Measured properties

Q: What bulk modulus has been measured for PbO2 (II)?
A: 141 GPa.